Reported measurements

ZrTiO4 (300 K) by measurement -> linear thermal expansion coefficient 7.5 10⁻⁶/K
Tl3AsSe3 (hexagonal, along a) by measurement -> linear thermal expansion coefficient 28 10⁻⁶/K
Zr (nominal average value) by measurement -> linear thermal expansion coefficient 5.6 10⁻⁶/K
Sn (linear, one third of volume coefficient, 500 K) by measurement -> linear thermal expansion coefficient 27.5 10⁻⁶/K
Al6Si2O13 (ceramic, mullite, mean from 20 C, upper temperature illegible) by measurement -> linear thermal expansion coefficient 5 10⁻⁶/K
NbBe12 (polycrystal, 300 to 1755 K) by measurement -> linear thermal expansion coefficient 16.7 10⁻⁶/K
Zr (P63/mmc, α, hcp, in the basal plane) by measurement -> linear thermal expansion coefficient 5.65 10⁻⁶/K
CaCO3 (R-3c, calcite, along c, 273 K) by measurement -> linear thermal expansion coefficient 25.57 10⁻⁶/K
MgAl2O4 (ceramic, spinel, refractory brick, 293 to 1073 K) by measurement -> linear thermal expansion coefficient 8 10⁻⁶/K
Ni (298 to 873 K) by measurement -> linear thermal expansion coefficient 15.5 10⁻⁶/K
HgCl (along a, 300 K) by measurement -> linear thermal expansion coefficient 47 10⁻⁶/K
NaCl (Fm-3m, rock-salt, 5.909 K) by measurement -> linear thermal expansion coefficient 0.0121 10⁻⁶/K